Values from experiment

Experiments find that Al2O3 (R-3c, α, for O, 1473 to 1773 K) has a diffusion prefactor D0 of 6.8 cm²/s.
Experiment gives Ag0.67Cd0.33 (polycrystal, for Ag, 803 to 1043 K) a diffusion prefactor D0 of 0.11 cm²/s.
Experiments find that Zn0.9949Cu0.0051 (for Zn, in the basal plane) has a diffusion prefactor D0 of 3.5 cm²/s.
Experiments find that Sc2O3 (for O, 1373 to 1573 K) has a diffusion prefactor D0 of 0.00077 cm²/s.
Experiment gives Fe (polycrystal, for Cr, 1223 to 1473 K) a diffusion prefactor D0 of 1.2 cm²/s.
Experiment gives Pd (Fm-3m, fcc, dilute concentration, for H) a diffusion prefactor D0 of 0.0029 cm²/s.
Experiments find that Mg2SiO4 (olivine, for Mg, along [001]) has a diffusion prefactor D0 of 1500 cm²/s.
Experiment gives InSb (lower Zn concentration, for Zn) a diffusion prefactor D0 of 5.3e+07 cm²/s.
Experiments find that Ag (second term of two-exponential fit, for Ag, 550 to 1228 K) has a diffusion prefactor D0 of 15 cm²/s.
Experiment gives Ni0.889Cr0.111 (for Ni, 1313 to 1548 K) a diffusion prefactor D0 of 3.3 cm²/s.
Experiment gives Bi2Se3 (C33, for Sb, 633 to 773 K) a diffusion prefactor D0 of 0.0018 cm²/s.
Experiments find that Pd (Fm-3m, fcc, for T) has a diffusion prefactor D0 of 0.011 cm²/s.
Experiments find that Al (for Fe, 823 to 909 K) has a diffusion prefactor D0 of 135 cm²/s.
Experiments find that InSb (with activation energy 2.3 eV, for Zn) has a diffusion prefactor D0 of 1600000 cm²/s.
Experiment gives Fe (polycrystal, γ, for Ni) a diffusion prefactor D0 of 0.77 cm²/s.
Experiment gives Ni (chemical diffusion, 0-12 at% Cr, for Cr, 1273 to 1573 K) a diffusion prefactor D0 of 0.6 cm²/s.